Experiment gives LuFe2O4 (R-3m, polycrystal) a unit cell of a = 3.441 Å, c = 25.239 Å.
Experiment gives BiI3 (R-3, rhombohedral, layered) a unit cell of c = 20.73 Å.
Experiment gives UO2 (Fm-3m, fluorite) a unit cell of a = 5.455 Å.
Experiment gives BaCa2Al6Si9O30(H2O)2 (armenite) a unit cell of a = 13.874 Å, b = 18.66 Å, c = 10.698 Å.